Copper tantalum selenide (Cu3TaSe4) exhibits a band gap of 2.35 eV.

What is the band gap of Al2Cu? It has none, as it is a metal.